Reported measurements

When C (graphite, differential heat, zero-coverage limit, graphitized carbon black, for CHCl3, 297.4 K) is measured, the heat of adsorption is 0.32 eV.

When Mo ((110) face, isosteric heat, zero coverage limit, for Ag) is measured, the heat of adsorption is 2.9 eV.

Researchers measured W ((110) face, single adatom binding energy, derived from desorption field relative to W adatom, for Au) and found that its heat of adsorption is 3.8 eV.

Researchers measured W (zero coverage, for CO2) and found that its heat of adsorption is 4.7 eV.